Reported measurements

LiBr (Fm-3m, sodium chloride structure) | measured | Schottky defect formation energy 173.4 kJ/mol
LiF | measured | Schottky defect formation energy 230 kJ/mol